Laboratory data

composition & method & density [g/cm³] \\
\hline
Ca2SiO4 (β (larnite), 298 K) & experiment & 3.338 \\
Cu2Fe2(AsO4)2(OH)4(H2O) (chenevixite) & experiment & 4.38 \\
Mo (polycrystal, fibre) & experiment & 10.2 \\
Ni4B3 (o-Ni4B3, orthorhombic) & experiment & 7.55 \\